Experimental results

By experiment, one obtains for CuB34 (R-3m) a unit cell of a = 11.08 Å, c = 24.11 Å. Measurements on ErPd3S4 (Pm-3n, powder, NaPt3O4 type) yield a unit cell of a = 6.624 Å. By experiment, one obtains for Ba3Al3As5 (rhombohedral, 200 K) a unit cell of a = 14.973 Å, c = 29.689 Å. Measurements on Te (hexagonal, A8 type) yield a unit cell of a = 4.44 Å, c = 5.91 Å. Measurements on La4CoMg (F-43m, Gd4RhIn type) yield a unit cell of a = 14.284 Å. By experiment, one obtains for HfC (Fm-3m, NaCl type) a unit cell of a = 4.639 Å. By experiment, one obtains for Ca2Fe(PO4)2(H2O)2 (messelite) a unit cell of a = 5.95 Å, b = 6.52 Å, c = 5.45 Å. By experiment, one obtains for MoO3 (orthorhombic) a unit cell of a = 3.966 Å, b = 13.88 Å, c = 3.703 Å. Measurements on K2ReBr6 (Fm-3m, powder, K2PtCl6 type) yield a unit cell of a = 10.387 Å. By experiment, one obtains for Sr2SnS4 (orthorhombic) a unit cell of a = 9.977 Å, b = 10.311 Å, c = 7.243 Å. Measurements on UO2 (Fm-3m) yield a unit cell of a = 5.465 Å. By experiment, one obtains for KNH2 (Fm-3m, cubic) a unit cell of a = 6.129 Å. Measurements on YCo5 yield a unit cell of a = 4.937 Å, c = 3.978 Å. By experiment, one obtains for Ti0.9Zr0.1Mn2.1V0.3 (Laves phase) a unit cell of a = 4.851 Å, c = 7.952 Å. Measurements on Sr (P63/mmc, hcp, 521 K) yield a unit cell of a = 4.319 Å, c = 7.064 Å. By experiment, one obtains for KPaF6 (orthorhombic) a unit cell of a = 5.64 Å, b = 11.54 Å, c = 7.98 Å.